Experimental results

[measured] TaSe3 (P21/m, monoclinic): superconducting temperature = 2.2 K